compound & method & Young's modulus [GPa] \\
\hline
Si (whisker, along its axis) & experiment & 159 \\
Ti & experiment & 117.21 \\
Mo & experiment & 343 \\
NiSi (film, average for polycrystalline thin film) & experiment & 132 \\